Laboratory data

| compound | melting point [°C], lab-measured |
|---|---|
| CrF3 | 1407 |